Measured properties

- Y2O3 (film, approximate, solution-processed, annealed at 400 C, 35-40 nm thick): breakdown field (measured) 3.5 MV/cm
- Al2O3 (amorphous, film, plasma-deposited at 480 C): breakdown field (measured) 5 MV/cm
- SiC (P63mc, 4H, 300 K): breakdown field (measured) 2.8 MV/cm
- GaAs (300 K): breakdown field (measured) 0.3 MV/cm
- SiO2 (amorphous, film, TEOS deposited at 700 C): breakdown field (measured) 10 MV/cm
- NaCl (nominally pure, mean, 70 us impulses, 473 K): breakdown field (measured) 1.3 MV/cm
- Al1.52Y0.48O3 (film, approximate, solution-processed, annealed at 400 C, 35-40 nm thick): breakdown field (measured) 4.5 MV/cm
- ZrO2 (film, CVD, 35 nm thick, polysilicon electrode, annealed 800 C): breakdown field (measured) 2.9 MV/cm
- SiO2 (amorphous, vitreous silica, typical bulk dielectric strength, thickness dependent): breakdown field (measured) 0.1 MV/cm
- SiC (P63mc, 4H, donor density 3e16 cm-3, in the basal plane, 298 K): breakdown field (measured) 2.2 MV/cm
- AlN (ceramic, 99.8% pure): breakdown field (measured) 0.15 MV/cm
- SiO2 (amorphous, film, PECVD film, 2000 A on Si, 3 at.% N): breakdown field (measured) 10 MV/cm